Measured properties

| formula | refractive index, experimental |
|---|---|
| Al2O3 (at 589 nm, α, corundum, in the basal plane) | 1.768 |
| NaCl (visible light) | 1.53 |
| Ca3SiO5 (R3m, at 589 nm, hatrurite, along c) | 1.718 |
| Na2HAsO4(H2O)12 (at 589 nm, monoclinic, middle principal value) | 1.45 |
| Ba2NaNb5O15 (along c) | 2.2 |
| NiSeO4(H2O)6 (P41212, at 589 nm, tetragonal) | 1.5393 |
| Y2O3 (body-centred cubic) | 1.92 |
| BaCe(CO3)2F (at 589 nm, huanghoite, natural mineral, Ce about half of the rare earths, along c) | 1.61 |
| FePO4(H2O)2 (at 589 nm, greatest principal value) | 1.762 |
| CaNiSi2O6 (at 589 nm, clinopyroxene, greatest principal value) | 1.7742 |
| SiC (at 589 nm, α, hexagonal, in the basal plane) | 2.65 |
| Ca2P2O7 (at 589 nm, α, least principal value) | 1.584 |
| InP (F-43m, zincblende, near band gap energy, 298 K) | 3.4 |
| SiO2 (at 198 nm, α-quartz, along c, 298 K) | 1.6639 |
| Be (at 400 nm) | 2.98 |
| H2O (at 589 nm, ice I, hexagonal, in the basal plane, 270 K) | 1.3091 |
| BiOF (P4/nmm, at 589 nm, zavaritskite, in the basal plane) | 2.213 |
| CaWO4 (at 589 nm, scheelite, greatest principal value) | 1.934 |
| NaBe(CO3)(OH)(H2O)2 (P4/mcc, at 589 nm, niveolanite, along c) | 1.502 |
| TiO2 (P42/mnm, at 486.1 nm, rutile, in the basal plane) | 2.7346 |
| NH4NO3 (at 589 nm, cubic, stable above 125 C, 403 K) | 1.53 |
| Ag (film, at 2000 nm) | 0.78 |
| Lu2O3 (at 589 nm, B-type) | 1.99 |
| PbTe (approximate, infrared) | 6 |